Reported measurements

## KH2PO4 (I-42d, F-centred cell, Z = 8)
Measured results
unit cell: a = 10.534 Å, c = 6.959 Å

## TiS2 (octahedral coordination)
Measured results
unit cell: a = 3.407 Å, c = 5.695 Å

## Ce (Im-3m, δ, bcc)
Measured results
unit cell: a = 4.11 Å

## SrFeAsF (P4/nmm, powder, ZrCuSiAs type, 298 K)
Measured results
unit cell: a = 3.999 Å, c = 8.972 Å

## MgO (fcc, 298 K)
Measured results
unit cell: a = 4.212 Å

## Na3B6PO13 (orthorhombic)
Measured results
unit cell: a = 9.373 Å, b = 16.231 Å, c = 6.732 Å

## Cu2GeS3 (high-temperature phase, 298 K)
Measured results
unit cell: a = 5.317 Å

## Ba2.62Pb1.38Sb4S10
Measured results
unit cell: a = 8.84 Å, b = 8.204 Å, c = 26.762 Å